Values from experiment

Measurements on BaLi0.5Os0.5O3 (perovskite, pseudocubic subcell, cube root of volume per formula unit) yield a unit cell of a = 4.05 Å.

By experiment, one obtains for Li6AmO6 (powder, Li6ReO6 type, hexagonal) a unit cell of a = 5.174 Å, c = 14.59 Å.

By experiment, one obtains for Ba2SnS3F2 (powder, orthorhombic) a unit cell of a = 6.204 Å, b = 19.295 Å, c = 6.324 Å.

Measurements on NiNb3S6 (P6322, powder, ordered 2s-NbS2 superstructure) yield a unit cell of a = 5.758 Å, c = 11.897 Å.

Measurements on LuCo1.7Ga1.3 (P63/mmc, CeNi3 type) yield a unit cell of a = 5.062 Å, c = 16.07 Å.

Measurements on Mg7Y (β' (orthorhombic), precipitate in Mg alloy matrix) yield a unit cell of a = 6.5 Å, b = 22.7 Å, c = 5.2 Å.

By experiment, one obtains for Te (α, hP3, 298 K) a unit cell of a = 4.456 Å, c = 5.927 Å.

Measurements on CoAsS (cobaltite) yield a unit cell of a = 5.582 Å, b = 5.582 Å, c = 5.582 Å.

By experiment, one obtains for CaAl3(PO4)(SO4)(OH)6 (R-3m, woodhouseite) a unit cell of a = 6.975 Å, c = 16.3 Å.

Measurements on NdOBr (P4/nmm, PbFCl type) yield a unit cell of a = 4.024 Å, c = 7.579 Å.

By experiment, one obtains for La(Ni0.5Ir0.5)O3 (perovskite type) a unit cell of a = 7.9 Å.

Measurements on N (hex) yield a unit cell of a = 4.039 Å.

By experiment, one obtains for CdHg a unit cell of a = 5.57 Å, c = 2.89 Å.

By experiment, one obtains for Co3N (powder, hexagonal metal lattice, at 7.7 wt% N, slightly N-rich) a unit cell of a = 2.663 Å, c = 4.36 Å.

By experiment, one obtains for Ca4Dy6(SiO4)6(OH)2 (P63/m, apatite) a unit cell of a = 9.4 Å, c = 6.83 Å.

By experiment, one obtains for Ca3(SiO3OH)2(H2O)2 (afwillite) a unit cell of a = 16.27 Å, b = 5.63 Å, c = 13.23 Å.

Measurements on MnCl2(H2O)4 (α, P21/n setting, 298 K) yield a unit cell of c = 6.186 Å.

Measurements on MnS2 (Pa-3, hauerite, pyrite type) yield a unit cell of a = 6.09 Å.

Measurements on Ti (Im-3m, β, A2 (bcc), phase stable above about 882 C) yield a unit cell of a = 3.311 Å.

By experiment, one obtains for NiS (R3m, millerite) a unit cell of a = 9.61 Å, c = 3.14 Å.

By experiment, one obtains for ErNiAl (P-62m, ZrNiAl type) a unit cell of a = 6.974 Å, c = 3.801 Å.

Measurements on BaSnO3 (perovskite) yield a unit cell of a = 4.12 Å.

Measurements on TiS2 (P-3m1, CdI2 type) yield a unit cell of a = 3.412 Å.

By experiment, one obtains for LiMnF4 (298 K) a unit cell of a = 5.694 Å, b = 4.629 Å, c = 5.414 Å.

By experiment, one obtains for Ba8Ga16Sn30 (I-43m, cubic clathrate, I-43m) a unit cell of a = 11.595 Å.

By experiment, one obtains for GdS2 (tetragonal) a unit cell of a = 7.85 Å, c = 7.96 Å.

By experiment, one obtains for LaH3 (cubic, extrapolated from high temperature data, 298 K) a unit cell of a = 5.604 Å.

By experiment, one obtains for VB2 (hexagonal) a unit cell of a = 3 Å, c = 3.06 Å.

Measurements on La1.9Sr1.1Cu2O5.97 (Sr3Ti2O7 type, tetragonal, quenched in air) yield a unit cell of a = 3.863 Å, c = 19.963 Å.

Measurements on KH2AsO4 (I-42d, tetragonal, phase I, 293 K) yield a unit cell of a = 7.626 Å, c = 7.158 Å.

By experiment, one obtains for S (orthorhombic) a unit cell of a = 10.4 Å.

Measurements on Cd2GeSe2I4 (triclinic) yield a unit cell of a = 7.507 Å, b = 7.021 Å, c = 6.628 Å.